Experimental results

Measurements on Al2O3 (at 4000 nm) yield a refractive index of 1.7.

Measurements on SiC (4H, along c) yield a refractive index of 2.7.